Ca2Mn(PO4)2(H2O)2 (fairfieldite, mean over PO4 tetrahedra, for P-O) by measurement -> bond length 1.546 Å
KNiIO6 (P312, PbSb2O6 type, for K-O) by measurement -> bond length 2.56 Å
Bi2S3 (Pnma, antimonite type, for Bi-S) by measurement -> bond length 2.6 Å
Al (Fm-3m, fcc, listed as at melting point, for Al-Al) by measurement -> bond length 2.86 Å
NaK3(PO3F)2 (for P-F) by measurement -> bond length 1.63 Å
ZnF2 (rutile type, four of the six M-X bonds, for Zn-F) by measurement -> bond length 2.04 Å
FeSi2 (Cmce, OsSi2 type, shortest of several Si-Si distances, for Si-Si, 298 K) by measurement -> bond length 2.449 Å
LaFe4P12 (Im-3, for La-P) by measurement -> bond length 3.01 Å
Ca2P2O7 (β, average, terminal O, anion with 138° P-O-P angle, for P-O) by measurement -> bond length 1.53 Å
Ti5Te4 (I4/m, Ti5Te4 type, shortest Ti-Ti, octahedron apex to base, for Ti-Ti) by measurement -> bond length 2.95 Å
Mg28Ge10O48 (Pbam, Mg(3)-O(1), for Mg-O) by measurement -> bond length 2.101 Å
Cs2MnF5(H2O) (equatorial F, shortest bond, for Mn-F) by measurement -> bond length 1.835 Å